By experiment, one obtains for Au0.5577Pd0.4423 (400 K) a resistivity of 19.67 μΩ cm.